Laboratory data

## KBr (Fm-3m, NaCl type)
Measured results
electronic permittivity: 2.34

## ZnSiP2 (I-42d, in the basal plane, 300 K)
Measured results
electronic permittivity: 9.26

## GaAs (300 K)
Measured results
electronic permittivity: 10.89

## HfO2 (from refractive index squared)
Measured results
electronic permittivity: 4

## KI
Measured results
electronic permittivity: 2.59

## CaSO4 (polycrystal, anhydrite, at optical frequencies)
Measured results
electronic permittivity: 2.5

## AgCl (square of refractive index)
Measured results
electronic permittivity: 4.04

## GaP
Measured results
electronic permittivity: 9.2

## MgAl2O4 (square of refractive index)
Measured results
electronic permittivity: 3

## KCl0.47Br0.53
Measured results
electronic permittivity: 2.34

## LiH
Measured results
electronic permittivity: 3.6

## GaP (300 K)
Measured results
electronic permittivity: 8.998

## KCl (Fm-3m, NaCl structure, square of refractive index)
Measured results
electronic permittivity: 2.13

## Nd2S3 (I-43d, γ, Th3P4-defect structure)
Measured results
electronic permittivity: 7.1

## KBr (298 K)
Measured results
electronic permittivity: 2.36

## WS2 (R3m, 3R, derived from reflectance at 0.83 um, liquid-nitrogen temperature, along c, 77 K)
Measured results
electronic permittivity: 6.8

## LaCl3 (hexagonal, along c)
Measured results
electronic permittivity: 3.71

## BaSe
Measured results
electronic permittivity: 4.41

## ZnS (square of refractive index, labelled sodium D line)
Measured results
electronic permittivity: 5.07

## CuAlSe2 (I-42d, chalcopyrite, from refractive index squared)
Measured results
electronic permittivity: 6.3

## C (diamond, square of refractive index, labelled sodium D line)
Measured results
electronic permittivity: 5.67

## GaN (along c, 300 K)
Measured results
electronic permittivity: 5.8

## Pb0.94Mn0.06Se (Fm-3m, NaCl type, extrapolated from reflectance)
Measured results
electronic permittivity: 19

## SiC (F-43m, 3C)
Measured results
electronic permittivity: 6.38

## Si (rounded value)
Measured results
electronic permittivity: 12

## MgF2 (P42/mnm, rutile)
Measured results
electronic permittivity: 1.9

## Pb0.94Sn0.06Te (4.7e+17 carriers per cm³, p-type, 82 K)
Measured results
electronic permittivity: 38.8

## LiBr (square of refractive index)
Measured results
electronic permittivity: 3.2

## Eu2O3 (from n squared)
Measured results
electronic permittivity: 4.4

## RbF (table mostly at 300 K)
Measured results
electronic permittivity: 1.9

## Fe2O3 (α, along c, 298 K)
Measured results
electronic permittivity: 6.7

## CsF
Measured results
electronic permittivity: 2.2